Experimental results

formula & method & refractive index \\
\hline
LiNbO3 (at 579 nm, 5 mol% MgO-doped, Li/Nb = 0.97, along c) & experiment & 2.2062 \\
Mg3Fe4Si8O22F2 (at 589 nm, middle principal value) & experiment & 1.634 \\
BaTiO3 (at 450 nm, along c) & experiment & 2.492 \\
BiI3 (along c) & experiment & 2.26 \\
Rh(NH3)3(NO2)3 (at 589 nm, greatest principal value) & experiment & 1.78 \\
K2CO3 (at 589 nm, monoclinic, single index listed) & experiment & 1.531 \\
Ca2BaSi3O9 (at 486.1 nm, along c) & experiment & 1.678 \\
SiO2 (amorphous, at 546.1 nm, synthetic fused silica) & experiment & 1.46 \\
Ca3Al2(SiO4)3 (Ia-3d, at 589 nm, grossular) & experiment & 1.734 \\
CaV2O6(H2O)4 (P-1, at 589 nm, rossite, synthetic, least principal value) & experiment & 1.71 \\
Sc2O3 (film, at 900 nm) & experiment & 1.86 \\
Mn9(OH)9(H2O)2(AsO3)(AsO4)2 (at 589 nm, synadelphite, middle principal value) & experiment & 1.751 \\
GaAs (at 3000 nm, 300 K) & experiment & 3.313 \\
Na4AlBeSi4O12Cl (at 589 nm, tugtupite, mean index) & experiment & 1.5 \\
Cu3(MoO4)2(OH)2 (P21/c, at 589 nm, lindgrenite, middle principal value) & experiment & 2.002 \\
Al2SiO4F2 (at 589 nm, topaz, natural blue gem, least principal value) & experiment & 1.612 \\
PbTe (at 4133 nm) & experiment & 5.95 \\
Tl3AsSe3 (n_infinity, electronic long-wavelength limit, in the basal plane) & experiment & 3.35 \\
SbBr3 (at 589 nm) & experiment & 1.74 \\
LiF (at 177.1 nm) & experiment & 1.46 \\
Al2Si2O5(OH)4 (powder, kaolin) & experiment & 1.56 \\
Cs2Zn(SO4)2(H2O)6 (at 671 nm, least principal value) & experiment & 1.4994 \\
NaCoF3 (at 589 nm) & experiment & 1.455 \\
NaI (at 1000 nm, cubic) & experiment & 1.74 \\
LiSiAlO4 (at 589 nm, uniaxial form, along c) & experiment & 1.583 \\
U(MoO4)2(OH)2(H2O)2 (at 589 nm, iriginite) & experiment & 1.889 \\
Ir3Si5 (film, at 400 nm, polycrystalline film) & experiment & 2.964 \\
LiB3O5 (Pna21, at 435.8 nm, least principal value) & experiment & 1.5859 \\
Rb2Mg(SO4)2(H2O)6 (at 486.1 nm, monoclinic Tutton's salt, middle principal value) & experiment & 1.4743 \\
RbBr (at 300 nm) & experiment & 1.639 \\
BeO (at 589 nm, hexagonal, in the basal plane, 298 K) & experiment & 1.719 \\
Au (at 504.9 nm, 298 K) & experiment & 0.786 \\